Gap
- MnPS₃: 3.0 eV
- MnF₂: 9.0 eV